Task: give the experimental result for K2BaI4 (Eu-doped).
Answer: density 4.12 g/cm³

Task: give the experimental result for Pd (initial density of shock samples).
Answer: density 11.991 g/cm³

Task: give the experimental result for CaF2 (Eu-activated scintillator).
Answer: density 3.19 g/cm³

Q: What density has been measured for LiH?
A: 0.77 g/cm³.

Task: give the experimental result for Pb3SeO5 (tetragonal, X-ray density).
Answer: density 7.91 g/cm³

Q: What density has been measured for K0.33TaS2(H2O)0.6 (P-62c, directly measured, not X-ray)?
A: 4.98 g/cm³.

Q: What density has been measured for MoSi2 (I4/mmm, C11_b)?
A: 6.31 g/cm³.

Task: give the experimental result for Na2CaMg5Si8O22(OH)2 (richterite).
Answer: density 2.99 g/cm³

Q: What density has been measured for U (298 K)?
A: 18.8 g/cm³.

Q: What density has been measured for Ta (initial density of shock-compression sample)?
A: 16.46 g/cm³.

Task: give the experimental result for Na3MgBr(CO3)2.
Answer: density 2.67 g/cm³

Task: give the experimental result for Au2S (cubic, 298 K).
Answer: density 11 g/cm³

Q: What density has been measured for KOH (298 K)?
A: 2.12 g/cm³.

Q: What density has been measured for Cd(N3)2?
A: 3.24 g/cm³.

Q: What density has been measured for LiCl (80 K)?
A: 2.1277 g/cm³.

Q: What density has been measured for Cr5S6 (trigonal)?
A: 4.26 g/cm³.

Task: give the experimental result for Bi2Te2Se (kawazulite).
Answer: density 7.5 g/cm³

Q: What density has been measured for Sc (arc melted, 293 K)?
A: 3 g/cm³.

Q: What density has been measured for Rh (initial density of shock-test samples)?
A: 12.42 g/cm³.

Task: give the experimental result for Cr23C6.
Answer: density 6.97 g/cm³

Task: give the experimental result for Al2O3 (alpha).
Answer: density 3.97 g/cm³

Task: give the experimental result for C60 (fullerene).
Answer: density 1.65 g/cm³

Q: What density has been measured for Ca5(SiO4)2(OH)2 (calciochondrodite)?
A: 2.84 g/cm³.

Q: What density has been measured for MoO2?
A: 6.534 g/cm³.